Reported measurements

compound, source, activation energy of diffusion [eV]
Mg (for Mg), experimental, 1.3983
"HgSe (for Sb, 813 to 903 K)", experimental, 0.853
"Co (technical cobalt, 98.4% purity, for Co)", experimental, 2.6886
"SiO2 (amorphous, ion implanted, first of two entries, for As)", experimental, 4.7